Experimental results

In the laboratory, U (Cmcm, α orthorhombic, 298 K) shows a density of 19.04 g/cm³.
According to lab measurements, RbAlSi3O8 (C2/m, Rb-feldspar) has a density of 2.93 g/cm³.
In the laboratory, Mn3O4 shows a density of 4.84 g/cm³.
According to lab measurements, AgSbTe2 (composition possibly Ag19Sb29Te52) has a density of 7.12 g/cm³.
In the laboratory, (NH4)InAs2O7 (triclinic, calculated from X-ray cell) shows a density of 3.81 g/cm³.
According to lab measurements, Na2CO3(H2O)7 (Pbca, X-ray density) has a density of 1.559 g/cm³.
In the laboratory, Sm (R-3m, α-Sm (rhombohedral), 298 K) shows a density of 7.536 g/cm³.
According to lab measurements, Ce2S3 (α) has a density of 4.95 g/cm³.